Table 4. Band-gap energy of some solids
Material	E_g (eV)
Cs2SnP2Se6	2.06
WSe2	1.2